Task: give the experimental result for Gd (elastic).
Answer: Debye temperature 173 K

Q: What Debye temperature has been measured for Cd85.1Yb14.9 (icosahedral quasicrystal)?
A: 140 K.

Task: give the experimental result for Cu.
Answer: Debye temperature 346 K

Q: What Debye temperature has been measured for Ni0.74P0.26 (amorphous, calorimetric)?
A: 267 K.